Values from experiment

When HgTe (F-43m, coloradoite, 298 K) is measured, the formation enthalpy is -32 kJ/mol.

When Hg3Li is measured, the formation enthalpy is -113 kJ/mol.

Researchers measured Sm2O3 (monoclinic, 298 K) and found that its formation enthalpy is -1820 kJ/mol.

When Fe4N is measured, the formation enthalpy is -10 kJ/mol.

Researchers measured CaF2 (fluorite, 298 K) and found that its formation enthalpy is -1230 kJ/mol.

When TaBr5 (298 K) is measured, the formation enthalpy is -598 kJ/mol.

When SbBr3 (298 K) is measured, the formation enthalpy is -259 kJ/mol.

When PbSe is measured, the formation enthalpy is -103 kJ/mol.

Researchers measured ErCl3 (monoclinic, 298 K) and found that its formation enthalpy is -992 kJ/mol.

When SnCl2 (298 K) is measured, the formation enthalpy is -333 kJ/mol.

When CsF (298 K) is measured, the formation enthalpy is -531 kJ/mol.

When K2WCl6 (298 K) is measured, the formation enthalpy is -1360 kJ/mol.